Laboratory data

compound & method & unit cell \\
\hline
Sr(Cr0.5Nb0.5)O3 (perovskite) & experiment & a = 3.942 Å \\
TiN (powder) & experiment & a = 4.241 Å \\